Experimental results

| formula | refractive index, measured |
|---|---|
| Si3N4 (amorphous, film, 298 K) | 2.1 |
| Al2O3 (film, at 550 nm, listed at 573 K, probably substrate temperature) | 1.63 |
| Ni (at 13.5 nm, from tabulated atomic scattering factors) | 0.94822 |
| Ca2Fe(CN)6(H2O)12 (at 589 nm, least principal value) | 1.57 |
| Y3Al5O12 (ceramic, at 433 nm, 1.0 at% Nd-doped, transparent ceramic) | 1.855 |
| Na7K3Mg2(SO4)6(NO3)2(H2O)6 (R-3, at 589 nm, humberstonite, along c) | 1.436 |
| CdSe (at 1550 nm, in the basal plane) | 2.48 |
| Fe2As4O9 (at 589 nm, karibibite, least principal value) | 1.96 |
| SiO2 (amorphous, fused silica, approximate) | 1.4 |
| Ca4.804Mn0.720Fe0.472Mg0.029Al0.182Si5.850O18 (at 589 nm, bustamite, middle principal value) | 1.653 |
| HCa2Fe2(SiO3)5 (at 589 nm, least principal value) | 1.72 |
| Si (amorphous, film, at 1550 nm, hydrogenated a-Si:H, intrinsic, PECVD at 120 C) | 3.2 |